| Material | $E_g$ (eV) |
|---|---|
| Pb0.8Sn0.2Te | 0.2 |
| V₃Pb | 0 |
| Pb₂Rh | 0 |
| PbGd₂Te₄ | 0.46 |